{"formula": "AlSb (for Sb)", "source": "measured", "activation energy of diffusion [eV]": 1.5}
{"formula": "Ni (Fm-3m, fcc, self-diffusion, for Ni)", "source": "measured", "activation energy of diffusion [eV]": 2.9}
{"formula": "K (low-temperature limit, for K)", "source": "measured", "activation energy of diffusion [eV]": 0.38}
{"formula": "ZnSe (Se-saturated, from two data points, for Se)", "source": "measured", "activation energy of diffusion [eV]": 2.7}
{"formula": "CdTe (n-type, below 480 C, near minimum total pressure, for O)", "source": "measured", "activation energy of diffusion [eV]": 0.25}
{"formula": "GaAs (intrinsic (undoped), self-diffusion, for Ga, 1073 to 1433 K)", "source": "measured", "activation energy of diffusion [eV]": 3.71}
{"formula": "BaO (component attributed to Ba interstitials, for Ba, 603 to 1353 K)", "source": "measured", "activation energy of diffusion [eV]": 0.44}
{"formula": "GaSb (for Zn)", "source": "measured", "activation energy of diffusion [eV]": 1.6}